Measured properties

In the laboratory, Pt (Fm-3m, A1) shows a Young's modulus of 169.85 GPa.